composition, source, refractive index
"KF (Fm-3m, n infinity, electronic limit, no wavelength)", lab-measured, 1.357
"K2Sr(SO4)2 (at 589 nm, kalistrontite, in the basal plane)", lab-measured, 1.569
CsI (at 2200 nm), lab-measured, 1.75
"MgCaUO2(CO3)3(H2O)12 (at 589 nm, greatest principal value)", lab-measured, 1.54
"Al2O3 (sapphire, mean value)", lab-measured, 1.75
"BeAl2O4 (at 800 nm, alexandrite, lightly Cr-doped, along a)", lab-measured, 1.7381
"AgBr (at 496 nm, 299 K)", lab-measured, 2.313
"MnO(OH) (at 671 nm, manganite, least principal value)", lab-measured, 2.25
"NaMn2Si3O8(OH) (at 589 nm, serandite, natural, about 12% Ca on Mn site, least principal value)", lab-measured, 1.68
"KFe3(SO4)2(OH)6 (at 589 nm, jarosite, in the basal plane, 298 K)", lab-measured, 1.82
GaO(OH) (at 589 nm), lab-measured, 1.827
AlSb (at photon energy near the band gap), lab-measured, 3.6
"Pb2Mn2Si2O9 (at 589 nm, kentrolite, least principal value)", lab-measured, 2.1
"Mg3Si2O5(OH)4 (at 589 nm, antigorite, natural mineral (bastite), middle principal value)", lab-measured, 1.57
"La2O3 (film, at 550 nm, evaporated, substrate about 300 C)", lab-measured, 1.95
"Na5Al3F14 (P4/mnc, at 589 nm, chiolite, along c)", lab-measured, 1.3424